{"formula": "Al (along [100])", "source": "measured", "Young's modulus [GPa]": 63.7}
{"formula": "SiC (microscale structure)", "source": "measured", "Young's modulus [GPa]": 400}
{"formula": "Ti0.7580Nb0.1888Ta0.0201Zr0.0331 (Im-3m, polycrystal, β (bcc), composition converted from wt%)", "source": "measured", "Young's modulus [GPa]": 43}
{"formula": "TaC (ceramic)", "source": "measured", "Young's modulus [GPa]": 500}
{"formula": "Sn (218 K)", "source": "measured", "Young's modulus [GPa]": 52.3}
{"formula": "Si (film, polycrystalline film, 1.5 um thick)", "source": "measured", "Young's modulus [GPa]": 136}
{"formula": "Ni (film, electroplated)", "source": "measured", "Young's modulus [GPa]": 231}
{"formula": "Zn (hcp, along c)", "source": "measured", "Young's modulus [GPa]": 35.6}